Laboratory data

Researchers measured Ti0.95Fe0.05O2 (I41/amd, film, anatase, nominal composition, UV-visible transmission) and found that its optical gap is 3.2 eV.
When Fe18Ti22O71 (film, Fe-Ti mixed oxide) is measured, the optical gap is 2.6 eV.